Reported measurements

LiF (from solid metal and gaseous halogen) | measured | formation enthalpy -146 kcal/mol